Laboratory data

When CaAl2O4 (monoclinic) is measured, the monoclinic angle β is 90.17 °.